formula & method & heat of fusion [kJ/mol] \\
\hline
Rb3LaI6 & experiment & 32 \\